composition	heat of adsorption (lab-measured) [kJ/mol]
Pd ((110) face, initial heat, vanishing coverage, dissociative, for H2)	103
SiO2 (silicalite (MFI), microporous pure-silica zeolite, zero loading, for CO)	17